Values from experiment

Ti0.615V0.385 (bcc) by measurement -> elastic constant C44 41 GPa
Pb (Fm-3m, fcc) by measurement -> elastic constant C44 14 GPa